Reported measurements

## GaP (longitudinal)
Lab-measured results
electron mass: 2.2 m_e

## PbSe (rock salt, density-of-states)
Lab-measured results
electron mass: 0.06 m_e

## Cd3P2 (1.1e+17 carriers per cm³, tetragonal, cyclotron mass, magnetic field perpendicular to c)
Lab-measured results
electron mass: 0.049 m_e

## Si (conductivity (optical) mass)
Lab-measured results
electron mass: 0.259 m_e

## InSb (from thermoelectric power in high magnetic field)
Lab-measured results
electron mass: 0.0143 m_e

## GaAs (300 K)
Lab-measured results
electron mass: 0.0632 m_e

## GaAs (mean effective mass, 300 K)
Lab-measured results
electron mass: 0.067 m_e

## InSb (n-type, in 3.4 T magnetic field)
Lab-measured results
electron mass: 0.016 m_e

## HgTe0.3Se0.7 (F-43m, polycrystal, 5.2e+17 carriers per cm³, zincblende, 77 K)
Lab-measured results
electron mass: 0.034 m_e

## GaAs (F-43m, zinc blende, 300 K)
Lab-measured results
electron mass: 0.067 m_e

## Ge (density-of-states, including all equivalent valleys)
Lab-measured results
electron mass: 0.553 m_e

## SnO2 (density-of-states)
Lab-measured results
electron mass: 0.275 m_e

## GaAs (F-43m, zincblende, transport (conductivity) mass, 298 K)
Lab-measured results
electron mass: 0.068 m_e

## PbSe (300 K)
Lab-measured results
electron mass: 0.07 m_e

## ZnS (derived from analysis of Al donor absorption spectrum)
Lab-measured results
electron mass: 0.34 m_e

## GaAs (band-edge, low-temperature limit, 0 K)
Lab-measured results
electron mass: 0.067 m_e